Experiments find that Ca (Fm-3m, FCC, 298 K) has a Young's modulus of 20.7 GPa.
Experiments find that Be (polycrystal, grade O-30H) has a Young's modulus of 303 GPa.
Experiment gives Si3N4 (film) a Young's modulus of 290 GPa.
Experiment gives Ta (film, thin coating, possible substrate influence) a Young's modulus of 127 GPa.
Experiment gives Ag (annealed, 298 K) a Young's modulus of 75.8 GPa.
Experiments find that SiO2 (amorphous, 298 K) has a Young's modulus of 75.8 GPa.
Experiments find that Al2O3 (Saphikon fibre) has a Young's modulus of 410 GPa.
Experiments find that NaCl (polycrystal, cubic, 293 K) has a Young's modulus of 38 GPa.